## BaFe12O19 (P63/mmc, M-type hexaferrite, bulk, flux grown)
Lab-measured results
unit cell: a = 5.88 Å, c = 23.19 Å

## ZrS2 (along c)
Lab-measured results
unit cell: c = 5.83 Å

## CoF2 (P42/mnm, rutile)
Lab-measured results
unit cell: a = 4.7 Å, c = 3.19 Å

## Fe2P (P-62m, C22)
Lab-measured results
unit cell: c = 3.45 Å

## Ca2Na6(Al2Si2O8)3(CO3)2
Lab-measured results
unit cell: a = 12.7 Å, c = 5.17 Å

## NiAs2 (oP6)
Lab-measured results
unit cell: a = 4.79 Å

## CuClLaNb2O7 (orthorhombic 2a x 2b x c superstructure, 2 K)
Lab-measured results
unit cell: a = 7.76 Å, b = 7.75 Å, c = 11.71 Å

## Ti0.98W0.02 (P63/mmc, α′ martensite (hexagonal), metastable, quenched)
Lab-measured results
unit cell: a = 2.91 Å, c = 4.69 Å

## UGa3 (Pm-3m, AuCu3 type)
Lab-measured results
unit cell: a = 4.26 Å

## NaCl (rock salt)
Lab-measured results
unit cell: a = 5.64 Å

## NaAlSi3O8 (high albite, 298 K)
Lab-measured results
unit cell: a = 8.15 Å, b = 12.87 Å, c = 7.11 Å

## Al5BO9 (mullite type)
Lab-measured results
unit cell: a = 7.62 Å, b = 7.62 Å, c = 2.83 Å